Measured properties

LiNO3 | measured | formation enthalpy -112 kcal/mol
H6Si2O7 (298 K) | measured | formation enthalpy -611 kcal/mol
CuSO4(H2O)3 (298 K) | measured | formation enthalpy -402 kcal/mol
MnCl2(H2O)4 | measured | formation enthalpy -404 kcal/mol
RhHg5 | measured | formation enthalpy -26 kcal/mol
PbSO4 (298 K) | measured | formation enthalpy -220 kcal/mol
MoC0.651 (Mo3C2, 298 K) | measured | formation enthalpy -5.1 kcal/mol
KCNO (cyanate, 298 K) | measured | formation enthalpy -98 kcal/mol